Measured properties

## Nb3Ge (Pm-3n, A15, before irradiation)
Measured results
superconducting temperature: 21 K

## Ti0.601Nb0.359Mn0.040 (Im-3m, bcc, transition midpoint; beta-annealed and quenched)
Measured results
superconducting temperature: 8 K

## EuFe2(As0.85P0.15)2 (I4/mmm, ThCr2Si2 type, onset)
Measured results
superconducting temperature: 26 K

## Nb
Measured results
superconducting temperature: 9.2 K

## Tl1.70Ba2Ca0.8Y0.2Cu2O7.49 (tetragonal, as-quenched, prepared in sealed gold tube)
Measured results
superconducting temperature: 72 K

## La1.85Ba0.15CuO4 (zero resistance, slightly oxygen deficient)
Measured results
superconducting temperature: 25 K

## Ir0.287O0.14Ti0.573 (Fd-3m, E9_3)
Measured results
superconducting temperature: 5.5 K

## DyNi2B2C (onset)
Measured results
superconducting temperature: 5.8 K

## YBa2Cu3O6.66 (ceramic, orthorhombic)
Measured results
superconducting temperature: 61 K

## LaO0.95F0.05FeAs (polycrystal)
Measured results
superconducting temperature: 20 K

## PuRhGa5
Measured results
superconducting temperature: 9 K

## YRu2 (P63/mmc, C14)
Measured results
superconducting temperature: 2.4 K

## ZrHg3 (Pm-3m, L1_2)
Measured results
superconducting temperature: 3.3 K

## Tl2Ba2CuO6 (Tl-2201)
Measured results
superconducting temperature: 90 K

## Mo3Pt (Pm-3n, A15)
Measured results
superconducting temperature: 8.8 K

## MgB2 (P6/mmm, polycrystal, resistive end-point, zero field)
Measured results
superconducting temperature: 38 K